Values from experiment

Measurements on Ca3Ge(SO4)2(OH)6(H2O)3 (P-62c, schaurteite, measured specific gravity) yield a density of 2.65 g/cm³.